## W (polycrystal, 300 g load, swaged and annealed)
Experimental results
Vickers hardness: 363 kgf/mm²

## CaCO3 (calcite)
Experimental results
Vickers hardness: 110 kgf/mm²

## C (Fd-3m, diamond, microhardness)
Experimental results
Vickers hardness: 10000 kgf/mm²

## Nb (electron beam melted, high purity)
Experimental results
Vickers hardness: 52 kgf/mm²

## SiO2 (quartz, mean for loads of 385 g and above, grains in granite, 1 um polish)
Experimental results
Vickers hardness: 1043 kgf/mm²

## Pt (annealed bulk metal, 298 K)
Experimental results
Vickers hardness: 37 kgf/mm²

## CaF2 (fluorite, microhardness)
Experimental results
Vickers hardness: 200 kgf/mm²

## Mg (polycrystal, unreinforced cast matrix)
Experimental results
Vickers hardness: 27.9 kgf/mm²

## WC (50 g load)
Experimental results
Vickers hardness: 2400 kgf/mm²

## NbMoTa (Im-3m, polycrystal, bcc, as-deposited by laser cladding, contains gas pores)
Experimental results
Vickers hardness: 459.2 kgf/mm²

## TiN
Experimental results
Vickers hardness: 2058 kgf/mm²

## BeO (polycrystal)
Experimental results
Vickers hardness: 1140 kgf/mm²

## Al2O3 (ceramic, 99.9% pure, fine-grained)
Experimental results
Vickers hardness: 1900 kgf/mm²

## Mg (polycrystal, microhardness, 99.5% purity, sintered and extruded at 200 C)
Experimental results
Vickers hardness: 37.9 kgf/mm²

## FeCoNiCrCu (polycrystal, vacuum arc-melted)
Experimental results
Vickers hardness: 133 kgf/mm²

## Co77.5Si12.5B10 (amorphous, melt-spun wire)
Experimental results
Vickers hardness: 1140 kgf/mm²

## Th (high-purity iodide thorium, worked then annealed at 923 K)
Experimental results
Vickers hardness: 45 kgf/mm²

## FeCrNiMnCo
Experimental results
Vickers hardness: 145 kgf/mm²

## FeS (hexagonal, approximate, inclusion in steel)
Experimental results
Vickers hardness: 240 kgf/mm²

## Cr2O3 (R-3c, eskolaite, approximate value)
Experimental results
Vickers hardness: 3200 kgf/mm²

## CrN (Fm-3m, NaCl type)
Experimental results
Vickers hardness: 2300 kgf/mm²

## WC (film, polycrystalline, reactively sputtered)
Experimental results
Vickers hardness: 3200 kgf/mm²

## Pt0.95Au0.05 (annealed, 298 K)
Experimental results
Vickers hardness: 90 kgf/mm²

## Cd (100 g load, mechanically polished)
Experimental results
Vickers hardness: 19.5 kgf/mm²